Measured properties

- Fe3O4 (Fd-3m, magnetite): longitudinal speed of sound (lab-measured) 7.38 km/s
- Er0.088Ho0.912Rh4B4 (polycrystal): longitudinal speed of sound (lab-measured) 6.3 km/s
- Si (from C11 and density, along [001]): longitudinal speed of sound (lab-measured) 8.433 km/s
- CaO (Fm-3m, polycrystal, lime, 98% dense, 298 K): longitudinal speed of sound (lab-measured) 7.945 km/s
- K (293 K): longitudinal speed of sound (lab-measured) 2.47 km/s
- MgAl2O4 (isotropic average from single-crystal moduli, 500 K): longitudinal speed of sound (lab-measured) 9.85 km/s
- CaAl2Si2O8 (anorthite, along [101]): longitudinal speed of sound (lab-measured) 6.01 km/s
- BeO (ceramic, Thermalox grade, sample density 2.84 g/cm3): longitudinal speed of sound (lab-measured) 11.5 km/s
- SiO2 (α-quartz, along [010]): longitudinal speed of sound (lab-measured) 5.93 km/s
- ZnS (sphalerite): longitudinal speed of sound (lab-measured) 5.31 km/s
- CdGeO3 (polycrystal, complex structure, not garnet, bulk density 5.71 g/cm3): longitudinal speed of sound (lab-measured) 4.78 km/s
- Hg2I2 (tetragonal, Hill average of single-crystal elastic constants, 298 K): longitudinal speed of sound (lab-measured) 1.888 km/s